Laboratory data

compound & method & melting point [°C] \\
\hline
VN (face centered cubic) & experiment & 2050 \\
LiAlSi2O6 (natural spodumene) & experiment & 1420 \\
MgF2 & experiment & 1260 \\
Bi2Te3 (hexagonal) & experiment & 588 \\
UN (cubic) & experiment & 2800 \\
FeAsO4 & experiment & 830 \\
LaCl3 (P63/m) & experiment & 859 \\
TaCl5 & experiment & 220 \\
K2Ca2(SO4)3 & experiment & 1000 \\
MoAl4 (incongruent) & experiment & 1130 \\
ICl (α) & experiment & 28 \\
NbC & experiment & 3620 \\
V (Im-3m, bcc) & experiment & 1920 \\
Li2W2O7 & experiment & 745 \\
Be3Al2Si6O18 (P6/mcc, beryl) & experiment & 1420 \\
GeH3NCS & experiment & 19 \\
Na2SO4 (anhydrous residue of heated mirabilite) & experiment & 884 \\
NaBr & experiment & 765 \\
Ba3Ga4Sb5 (orthorhombic, congruent) & experiment & 714 \\
TbB6 (cubic) & experiment & 2340 \\
HfC (Fm-3m, B1 NaCl) & experiment & 3930 \\
TiCl4 & experiment & -24 \\
FeAl2 & experiment & 1180 \\
MgO (cubic) & experiment & 2830 \\